The band gap of AgMo₆Se₈ is 0 eV, as it is metallic. For AgAsSe₂, $E_g$ = 0.9 eV. Cu₂HgSnSe₄ is a narrow-gap material with a band gap of 0.17 eV. TlSe exhibits a band gap of 0.74 eV.